Reported measurements

## Ca3Al2Si3O12 (grossular, garnet, adiabatic, 99 mol% grossular, 298 K)
Measured results
bulk modulus: 168.4 GPa

## H2O (ice, hexagonal, adiabatic, Voigt-Reuss-Hill average, 270 K)
Measured results
bulk modulus: 8.73 GPa

## Gd3Ga5O12 (garnet)
Measured results
bulk modulus: 171 GPa

## KI (from single-crystal elastic constants, 120 K)
Measured results
bulk modulus: 12.7 GPa

## Cr2O3 (eskolaite, adiabatic, 298 K)
Measured results
bulk modulus: 234 GPa

## W (bcc)
Measured results
bulk modulus: 314 GPa

## MgAl2O4 (Fd-3m, spinel, adiabatic)
Measured results
bulk modulus: 197 GPa

## Ni2SiO4 (Fd-3m, spinel, isothermal)
Measured results
bulk modulus: 211 GPa

## SrF2 (Fm-3m, fluorite, isothermal, 295 K)
Measured results
bulk modulus: 69.44 GPa

## Mg1.8Fe0.2SiO4 (olivine, isothermal, isotropic average, 1000 K)
Measured results
bulk modulus: 112.1 GPa

## KAl3Si3O10(OH)2 (muscovite, adiabatic, aggregate average from single-crystal constants, 298 K)
Measured results
bulk modulus: 58.2 GPa

## ZnSe
Measured results
bulk modulus: 62.5 GPa

## SiO2 (α-quartz, adiabatic, 298 K)
Measured results
bulk modulus: 37.8 GPa

## FeTiO3 (R-3, ilmenite, isothermal, K' assumed 4)
Measured results
bulk modulus: 177 GPa

## ErH3 (hcp, pressure derivative fixed at 4)
Measured results
bulk modulus: 70 GPa

## MgGeO3 (R-3, powder, ilmenite, isothermal)
Measured results
bulk modulus: 195 GPa